{"formula": "Pt0.552Rh0.448 (30 wt% Rh, 1073 K)", "source": "experimental", "shear modulus [GPa]": 82.7}
{"formula": "MgO(Al2O3)3.5 (spinel, 298 K)", "source": "experimental", "shear modulus [GPa]": 114.7}
{"formula": "Cu", "source": "experimental", "shear modulus [GPa]": 45.6}
{"formula": "RbCl", "source": "experimental", "shear modulus [GPa]": 7.8}
{"formula": "Mg2SiO4 (wadsleyite)", "source": "experimental", "shear modulus [GPa]": 114}
{"formula": "Pt (1073 K)", "source": "experimental", "shear modulus [GPa]": 56.3}
{"formula": "Al (polycrystal, 293 K)", "source": "experimental", "shear modulus [GPa]": 25.5}
{"formula": "Fe (averaged experimental value referred to 0 K, 0 K)", "source": "experimental", "shear modulus [GPa]": 85.32}
{"formula": "Ag (Fm-3m, A1)", "source": "experimental", "shear modulus [GPa]": 30.3}
{"formula": "Fe2O3 (R-3c, hematite)", "source": "experimental", "shear modulus [GPa]": 91}
{"formula": "W (along [100])", "source": "experimental", "shear modulus [GPa]": 152}
{"formula": "Si3N4", "source": "experimental", "shear modulus [GPa]": 126}
{"formula": "Bi", "source": "experimental", "shear modulus [GPa]": 12.85}
{"formula": "Si (isotropic aggregate from single-crystal elastic constants)", "source": "experimental", "shear modulus [GPa]": 66.6}
{"formula": "Pb (298 K)", "source": "experimental", "shear modulus [GPa]": 8.19}
{"formula": "NaCl (isotropic average from single-crystal constants, 450 K)", "source": "experimental", "shear modulus [GPa]": 13.39}
{"formula": "ZrMo2 (Fd-3m, polycrystal, C15 Laves, sample with 5% Mo, corrected for porosity)", "source": "experimental", "shear modulus [GPa]": 66.1}
{"formula": "Si (Fd-3m, diamond, single-crystal (C11-C12)/2, not polycrystal average, 300 K)", "source": "experimental", "shear modulus [GPa]": 51}
{"formula": "Mg0.8Fe0.2SiO3 (orthorhombic pyroxene, isotropic average, 298 K)", "source": "experimental", "shear modulus [GPa]": 74.9}
{"formula": "Pt", "source": "experimental", "shear modulus [GPa]": 64.121}
{"formula": "Mg2SiO4 (polycrystal, wadsleyite, hydrous with 0.73 wt% H2O, 300 K)", "source": "experimental", "shear modulus [GPa]": 101.6}
{"formula": "Mn", "source": "experimental", "shear modulus [GPa]": 79.4}
{"formula": "B4C (ceramic, hot-pressed, 99.6% dense)", "source": "experimental", "shear modulus [GPa]": 188}
{"formula": "In (I4/mmm, body-centered tetragonal)", "source": "experimental", "shear modulus [GPa]": 5.23}
{"formula": "Al2SiO5 (Pnma, sillimanite, Reuss average of single-crystal stiffnesses)", "source": "experimental", "shear modulus [GPa]": 87.8}
{"formula": "Fe (polycrystal, annealed)", "source": "experimental", "shear modulus [GPa]": 82.38}
{"formula": "SiC (β)", "source": "experimental", "shear modulus [GPa]": 191}
{"formula": "Fe (Im-3m, alpha, bcc)", "source": "experimental", "shear modulus [GPa]": 80.26}
{"formula": "Al2O3 (corundum, Voigt-Reuss-Hill average, 298 K)", "source": "experimental", "shear modulus [GPa]": 163.2}
{"formula": "Nb (average of experimental values, 298 K)", "source": "experimental", "shear modulus [GPa]": 37.22}
{"formula": "Al (fcc, minimum over crystal directions)", "source": "experimental", "shear modulus [GPa]": 24.5}
{"formula": "Mg2SiO4 (Pnma, forsterite, 298 K)", "source": "experimental", "shear modulus [GPa]": 81.8}